| composition | monoclinic angle β [°], lab-measured |
|---|---|
| K2MnV4O12 (ronneburgite) | 109.74 |